By experiment, one obtains for ZrH1.59 (δ (fcc)) a unit cell of a = 4.778 Å.
By experiment, one obtains for CrSb (P63/mmc, NiAs type) a unit cell of a = 4.11 Å, c = 5.46 Å.
By experiment, one obtains for YbBr3 (R-3, trigonal) a unit cell of a = 6.973 Å, c = 19.086 Å.
By experiment, one obtains for Sr10(P0.95Mn0.05O4)6F2 (P63/m, apatite) a unit cell of a = 9.722 Å, c = 7.289 Å.
By experiment, one obtains for MnEr4S7 (monoclinic, Y5S7 type) a unit cell of a = 12.577 Å, b = 3.768 Å, c = 11.395 Å.
Measurements on Mn0.3Zn0.3Fe2.4O4 (film, spinel, 298 K) yield a unit cell of a = 8.45 Å.
By experiment, one obtains for TiSe2 (P-3m1) a unit cell of c = 5.995 Å.
By experiment, one obtains for Ca2Pd3Ga (R-3m, Y2Rh3Ge type, 298 K) a unit cell of a = 5.633 Å, c = 12.3 Å.
Measurements on Rb2CdBi6Se11 (orthorhombic, 173 K) yield a unit cell of a = 12.385 Å, b = 23.839 Å, c = 4.112 Å.
Measurements on TiC (Fm-3m, rock-salt) yield a unit cell of a = 4.3 Å.
Measurements on CeRhSi3 (I4mm, BaNiSn3 type) yield a unit cell of a = 4.269 Å.
By experiment, one obtains for Fe2O3 (Fd-3m, γ, spinel (maghemite)) a unit cell of a = 8.33 Å.
By experiment, one obtains for H2O (ice V, 98 K) a unit cell of a = 9.22 Å, b = 7.54 Å, c = 10.35 Å.
Measurements on FeAsS (arsenopyrite, natural crystal, slightly As-rich) yield a unit cell of b = 5.667 Å.
By experiment, one obtains for O2 (gamma, cubic, 50 K) a unit cell of a = 6.83 Å.
By experiment, one obtains for GaYb (P4/mmm, AuCu type) a unit cell of a = 4.83 Å, c = 3.84 Å.
Measurements on V5Si3 (T1, tetragonal) yield a unit cell of a = 9.428 Å, c = 4.75 Å.
By experiment, one obtains for CuSeO3(H2O)2 (chalcomenite) a unit cell of a = 6.671 Å, b = 9.193 Å, c = 7.384 Å.
Measurements on TlBa2Ca3Cu4O11 (Tl1234, tetragonal) yield a unit cell of a = 3.85 Å, c = 19.1 Å.
Measurements on Li0.5Cr0.5Fe2O4 (ceramic, spinel, unirradiated) yield a unit cell of a = 8.241 Å.
By experiment, one obtains for Mg0.985Zn0.015 (polycrystal, hcp, homogenised alloy, 3.96 wt% Zn) a unit cell of a = 3.206 Å, c = 5.21 Å.
By experiment, one obtains for K3UO2F5 (I41/a) a unit cell of a = 9.159 Å, c = 18.17 Å.
Measurements on ZrN(NH2) (FeOCl type) yield a unit cell of a = 4.21 Å, b = 3.43 Å, c = 7.52 Å.
By experiment, one obtains for ZnCr2O4 (Fd-3m, spinel) a unit cell of a = 8.313 Å.